Experimental results

Measurements on NaHCa2Al4(CO3)4(OH)10 (P4/nmm, at 589 nm, tunisite, in the basal plane) yield a refractive index of 1.573.

By experiment, one obtains for NH4LiSO4 (at 589 nm, middle principal value) a refractive index of 1.437.

By experiment, one obtains for Ag (at 632.8 nm) a refractive index of 0.031254.

By experiment, one obtains for MgAl2O4 (Fd-3m, at 589 nm, spinel, natural blue gem) a refractive index of 1.718.